As measured, Bi12GeO20 (along [110]) is found to have a transverse speed of sound of 1.76 km/s.